| composition | formation enthalpy [kJ/mol], measured |
|---|---|
| GaF3 (298 K) | -1163.2 |
| Ca3SiO5 (hatrurite, 298 K) | -2929 |